The energy gap in AgInO2 amounts to approximately 1.92 eV. AgTh2 is a metallic conductor, and has no energy gap.